Reported measurements

Pb by measurement -> Grüneisen parameter 2.78